- SnF2 (monoclinic, Cartesian axes 1 along a, 2 along b, 293 K): elastic constant C35 (lab-measured) 6.55 GPa